composition, source, bond length [Å]
"MnO2 (γ, goethite type, for Mn-O)", experimental, 1.84
"Li2WO4 (R-3, phenakite type, mean of tetrahedron, for Li-O)", experimental, 1.96